Laboratory data

According to lab measurements, PbCO3 (cerussite) has a unit cell of a = 5.18 Å, b = 8.49 Å, c = 6.14 Å. In the laboratory, KNiF3 (cubic, 275 K) shows a unit cell of a = 4.01 Å. According to lab measurements, K0.5La0.5Bi2Ta2O9 (Aurivillius m=2, 298 K) has a unit cell of a = 5.51 Å, b = 5.5 Å, c = 25.07 Å. According to lab measurements, Li3N (P6/mmm, α) has a unit cell of a = 3.65 Å, c = 3.88 Å. In the laboratory, NH4Cl (Fm-3m, β, rock-salt) shows a unit cell of a = 6.53 Å. In the laboratory, Sm3Co11B4 (P6/mmm, Ce3Co11B4 type, 298 K) shows a unit cell of a = 5.09 Å. In the laboratory, Na0.993Li0.007V2O5 shows a unit cell of a = 11.31 Å, b = 3.61 Å, c = 4.8 Å. According to lab measurements, Na (bcc) has a unit cell of a = 4.22 Å. According to lab measurements, UFeAl (P-62m, Fe2P type, along a) has a unit cell of a = 6.67 Å. According to lab measurements, Ca2FeB2Si2O10 (homilite, natural mineral, Fe0.90Mn0.03, slight OH) has a unit cell of a = 9.79 Å, b = 7.62 Å. In the laboratory, Sc4(P4O12)3 (I-43d, cubic, Al4(P4O12)3 type) shows a unit cell of a = 14.36 Å. According to lab measurements, TiO1.12 (NaCl-related) has a unit cell of a = 4.18 Å. In the laboratory, BaFe12O19 (powder) shows a unit cell of a = 5.89 Å, c = 23.21 Å. According to lab measurements, Er (P63/mmc, hcp, 297 K) has a unit cell of a = 3.56 Å, c = 5.58 Å. According to lab measurements, RbLuP2O7 (NaFeP2O7 (I) type) has a unit cell of a = 7.64 Å, b = 10.79 Å, c = 8.61 Å. According to lab measurements, Ru0.89Ni0.11As (ruthenarsenite, natural mineral, approximate composition with minor Ir, Rh, Pd, Os) has a unit cell of a = 5.63 Å, b = 3.24 Å, c = 6.18 Å. In the laboratory, La(UO2)2(VO4)(V2O7) shows a unit cell of a = 6.95 Å, b = 7.09 Å, c = 25.75 Å. According to lab measurements, FeO(OH) (goethite, Pbnm setting) has a unit cell of a = 4.62 Å, b = 9.95 Å, c = 3.01 Å. In the laboratory, ZnAgPS4 (orthorhombic) shows a unit cell of a = 12.5 Å, b = 7.6 Å, c = 6.07 Å. In the laboratory, KZnF3 (E2_1 (perovskite type), listed as cubic) shows a unit cell of a = 4.06 Å. In the laboratory, PbFe4O7 (γ) shows a unit cell of a = 11.86 Å, c = 47.14 Å. According to lab measurements, ThAl (orthorhombic) has a unit cell of a = 11.45 Å, b = 4.42 Å, c = 4.19 Å. In the laboratory, CaNiBN (tetragonal) shows a unit cell of c = 7.64 Å. In the laboratory, Ti2Mn79Si19 (R-3, R-phase, approximate composition, hexagonal axes) shows a unit cell of a = 10.87 Å, c = 19.23 Å.